Reported measurements

When Ba2NaNb5O15 (d32) is measured, the second-harmonic coefficient is -12 pm/V.
When NH4H2PO4 (at 694.3 nm, tetragonal, d36) is measured, the second-harmonic coefficient is 0.42 pm/V.
When KH2PO4 (at 694.3 nm, orthorhombic, d15, phase below -150 C, relative to tetragonal KDP d36) is measured, the second-harmonic coefficient is 0.5 pm/V.
Researchers measured Ba2NaNb5O15 (at 1060 nm, d32) and found that its second-harmonic coefficient is -13 pm/V.